Experimental results

formula, source, density [g/cm³]
Al7C3N3, experimental, 3.046
Ca2BAsO4(OH)4 (cahnite), experimental, 3.06
"K3B6O10Cl (R3m, calculated from X-ray cell)", experimental, 2.428
"CuSe (P63/mmc, hexagonal)", experimental, 5.99
LiIO3 (hexagonal), experimental, 4.51
KF (carobbiite), experimental, 2.52
"Mg2CaCl6(H2O)12 (R-3, tachyhydrite)", experimental, 1.667
Al2Cu, experimental, 4.35
SnS2, experimental, 4.49
"BN (F-43m, ceramic, zincblende, sintered compact)", experimental, 3.49
Fe2B (tetragonal), experimental, 7.34
GdCo2 (Laves phase), experimental, 9.7